Laboratory data

composition	linear thermal expansion coefficient (measured) [10⁻⁶/K]
Si3N4 (ceramic, hot-pressed, mean over range, 300 to 1260 K)	3
Ce2(SO4)3(H2O)9 (P63/m, in the basal plane, 273 to 308 K)	21.81
AlN (wurtzite, along a)	5.27
InSb (273 K)	4.8
CaO (293 to 1473 K)	13.57
BeO (along c, 1298 K)	9.8
SiC (substrate material)	3.8
Al2O3 (ceramic, 99.5% pure, 3.89 g/cm3, 298 to 873 K)	7.5
Fe3Pt (Invar alloy, 75Fe-25Pt, cubic, 298 K)	-30
V (200 K)	7.4
Al2O3 (ceramic, 99.7% purity, 313 to 673 K)	7.2
Mg2Al4Si5O18 (α-cordierite, 298 to 1273 K)	2.47
Y3Ga5O12 (Ia-3d, garnet, approximate literature average)	4.5
Si (700 K)	3.98
Sr (100 K)	19.4
Na0.99Rb0.01Cl (NaCl doped with 1% Rb, 85 K)	22
Ti3Al (polycrystal, listed as ambient, may be a mean to higher temperature)	8.6
NaBr (123 K)	33.6
La0.98Ba0.02NbO4 (C2/c, monoclinic fergusonite-type, average below the monoclinic-tetragonal transition; slightly oxygen-deficient (O4-delta))	14
YVO4 (I41/amd, tetragonal, along c)	7.2
RbH2AsO4 (mean from transition temperature to 25 C, along a, 110 to 298 K)	14.3
SiC (ceramic)	4.35
TiO2 (axis average (2a+c)/3, 299 to 513 K)	8.53
Al2O3 (sapphire, in the basal plane, 1500 K)	10